formula & method & band gap [eV] \\
\hline
ZnO0.5S0.5 (film, films by pulsed laser deposition and ALD) & experiment & 2.6 \\
GaN (excitonic luminescence) & experiment & 3.5 \\
ZrO2 (Fm-3m, cubic fluorite, indirect) & experiment & 5.8 \\
PbS (film, direct, unstressed film removed from substrate, magnetoabsorption, 77 K) & experiment & 0.31 \\
RhAsSb (ceramic, thermal gap, approximate, resistivity vs temperature, 300 to 500 K) & experiment & 0.4 \\
Si (indirect, approximate value, 90 K) & experiment & 1.15 \\
ZnSe (F-43m, zincblende, direct, 77 K) & experiment & 2.82 \\
C (Fd-3m, diamond, single-crystal CVD diamond) & experiment & 5.47 \\
Cs2PdBr6 & experiment & 1.6 \\
AgSbSe2 (Fm-3m, halite, 298 K) & experiment & 0.58 \\
AsI3 (linear extrapolation to 0 K, 0 K) & experiment & 2.54 \\
SnS2 (p-type, halogen-free vapor transport, 5% excess sulfur) & experiment & 2.28 \\